compound	vacancy migration energy (experimental) [kJ/mol]
KCl (for K)	70
CsCl (for Cl)	34